Values from experiment

## Ge (acceptor, deep level, for Mn)
Lab-measured results
defect level above the valence band: 0.42 eV

## Si (single acceptor level, for Zn, 298 K)
Lab-measured results
defect level above the valence band: 0.31 eV

## GaAs (acceptor, Ga on As site, deeper of two levels, neutron-irradiated, for Ga antisite, 77 K)
Lab-measured results
defect level above the valence band: 0.2 eV

## Si (double donor, interstitial, activation energy, for V)
Lab-measured results
defect level above the valence band: 0.32 eV

## Ge (Fd-3m, diamond, acceptor, for Ga)
Lab-measured results
defect level above the valence band: 0.0108 eV

## Ge (acceptor, lower of two levels, for Mn)
Lab-measured results
defect level above the valence band: 0.16 eV

## CoO (ceramic, acceptor, Li on Co site, low Li concentration, approximate, for Li)
Lab-measured results
defect level above the valence band: 0.43 eV

## Ge (substitutional, 0/- transition, dislocated Ge, for Cu)
Lab-measured results
defect level above the valence band: 0.04 eV

## GaAs (acceptor, attributed to Cu on Ga site, for Cu)
Lab-measured results
defect level above the valence band: 0.5 eV

## Si (quenched, float zone, for Cu)
Lab-measured results
defect level above the valence band: 0.22 eV

## GaAs (acceptor, for Be, 77 K)
Lab-measured results
defect level above the valence band: 0.03 eV

## Ge (double acceptor, first level, for Hg)
Lab-measured results
defect level above the valence band: 0.087 eV

## Si (donor, 0/+, supposedly substitutional, for Ag)
Lab-measured results
defect level above the valence band: 0.34 eV

## CdS (isoelectronic hole trap, for Te)
Lab-measured results
defect level above the valence band: 0.19 eV

## GaAs (for Fe, 90 K)
Lab-measured results
defect level above the valence band: 0.59 eV

## Si (first acceptor state, for Zn)
Lab-measured results
defect level above the valence band: 0.31 eV

## Si (for Ga)
Lab-measured results
defect level above the valence band: 0.0723 eV

## Si (substitutional, for Au)
Lab-measured results
defect level above the valence band: 0.632 eV

## Si0.75Ge0.25 (film, relaxed epilayer, p-type B-doped, apparent activation energy, for B interstitial-C substitutional complex)
Lab-measured results
defect level above the valence band: 0.13 eV

## GaAs (acceptor, for Mn, 77 to 300 K)
Lab-measured results
defect level above the valence band: 0.1 eV

## GaAs (level related to a pair of copper atoms, for Cu pair)
Lab-measured results
defect level above the valence band: 0.24 eV

## GaP (Ni-related level, thermal activation energy for hole emission, corrected by 0.03 eV for cross-section temperature dependence, for Ni)
Lab-measured results
defect level above the valence band: 0.95 eV

## Si (Fd-3m, diamond structure, acceptor, for In)
Lab-measured results
defect level above the valence band: 0.16 eV

## Si (donor, interstitial Fe, substitutional Ga, one of two configurations, for Ga-Fe pair)
Lab-measured results
defect level above the valence band: 0.14 eV

## Si (donor, interstitial Fe, substitutional Al, configuration 1, for Fe-Al pair)
Lab-measured results
defect level above the valence band: 0.2 eV

## C (Fd-3m, diamond, donor, approximate, for nitrogen A aggregate (nearest-neighbour N pair))
Lab-measured results
defect level above the valence band: 1.5 eV

## Si (Fd-3m, diamond, donor, for Au)
Lab-measured results
defect level above the valence band: 0.35 eV

## C (diamond, donor, aggregated nitrogen, for nitrogen A centre)
Lab-measured results
defect level above the valence band: 1.4 eV

## SiC (donor, V4+/5+ transition, for V)
Lab-measured results
defect level above the valence band: 1.6 eV

## SiC (F-43m, 3C, acceptor, for B)
Lab-measured results
defect level above the valence band: 0.73 eV

## Ge (acceptor, first of two levels, for Fe)
Lab-measured results
defect level above the valence band: 0.35 eV

## GaAs (acceptor, for Co, 110 to 400 K)
Lab-measured results
defect level above the valence band: 0.16 eV